{"formula": "KAl3Si3O10(OH)2 (muscovite, 298 K)", "source": "measured", "elastic constant C25 [GPa]": 3.9}
{"formula": "KAlSi3O8 (microcline, 298 K)", "source": "measured", "elastic constant C25 [GPa]": -15}